Experimental results

| compound | magnetic order, measured |
|---|---|
| NpNi2Si2 (I4/mmm, ThCr2Si2 type) | antiferromagnetic |
| DyIr2Si2 (I) | antiferromagnetic |
| La2CuO4 (undoped, insulator) | antiferromagnetic |
| TmAl (noncollinear, metamagnetic in applied field) | antiferromagnetic |